Laboratory data

When NaAlSi3O8 (low albite, triclinic; x2 parallel to b, x1 perpendicular to b and c) is measured, the elastic constant C26 is -5.8 GPa.